Experimental results

[lab-measured] Y3Al5O12 (Ia-3d, at 900 nm, garnet): refractive index = 1.8
[lab-measured] MnF2 (at 589 nm, orthorhombic high-temperature modification, greatest principal value): refractive index = 1.5
[lab-measured] Ba(OH)2(H2O)8 (at 589 nm, monoclinic): refractive index = 1.5
[lab-measured] Ca2P2O7 (at 589 nm, α (high-temperature form), orthorhombic, middle principal value): refractive index = 1.6
[lab-measured] ZnS (at 589 nm, α, hexagonal, greatest principal value): refractive index = 2.4
[lab-measured] Mg3Si4O10(OH)2 (at 589 nm, talc, least principal value): refractive index = 1.5
[lab-measured] HgO (at 589 nm, greatest principal value): refractive index = 2.6
[lab-measured] Y3Al5O12 (at 1030 nm, Yb-doped laser crystal): refractive index = 1.8
[lab-measured] YPO4 (at 589 nm, xenotime, in the basal plane): refractive index = 1.7
[lab-measured] K2Ni(SO4)2(H2O)6 (at 589 nm, least principal value): refractive index = 1.5
[lab-measured] Na3VO4(H2O)10 (at 589 nm, along c, 298 K): refractive index = 1.5
[lab-measured] MnSO4(H2O) (at 589 nm, greatest principal value): refractive index = 1.6
[lab-measured] Cu2Pb5(SO4)3CO3(OH)6 (at 589 nm, caledonite, single value): refractive index = 1.9
[lab-measured] BeAl2O4 (at 800 nm, alexandrite, lightly Cr-doped, along c): refractive index = 1.7
[lab-measured] NaCaB5O6(OH)6(H2O)5 (at 589 nm, ulexite, greatest principal value): refractive index = 1.5
[lab-measured] CaF2 (infrared window material): refractive index = 1.4
[lab-measured] Se (at 1060 nm, trigonal (32), along c, 293 K): refractive index = 3.6
[lab-measured] GaP (at 248 nm): refractive index = 3.7
[lab-measured] NaY(CO3)2(H2O)6 (at 589 nm, middle principal value): refractive index = 1.5
[lab-measured] PbS (at 1900 nm, 298 K): refractive index = 4.2
[lab-measured] PbFe2(AsO4)2(OH)2 (at 589 nm, carminite, natural mineral, Mapimi, middle principal value): refractive index = 2.1
[lab-measured] ZnS (at 633 nm, hexagonal, in the basal plane): refractive index = 2.4
[lab-measured] NaK2AlF6 (at 589 nm): refractive index = 1.4
[lab-measured] MgSiO3 (at 589 nm, enstatite, trace Fe, least principal value): refractive index = 1.7
[lab-measured] Tl3AsSe3 (at 2000 nm, wavelength approximate, in the basal plane): refractive index = 3.4
[lab-measured] ZnS (at 488 nm, cubic): refractive index = 2.4
[lab-measured] TiO2 (P42/mnm, at 633 nm, rutile): refractive index = 2.6
[lab-measured] InSb (F-43m, zincblende, wavelength between 540 and 590 nm): refractive index = 4.2
[lab-measured] MgF2 (film, at 350 nm): refractive index = 1.4
[lab-measured] LiTaO3 (at 1000 nm, in the basal plane): refractive index = 2.1
[lab-measured] GaSe (at 1152.3 nm, in the basal plane): refractive index = 2.9
[lab-measured] BeAlSiO4(OH) (at 589 nm, euclase, greatest principal value): refractive index = 1.7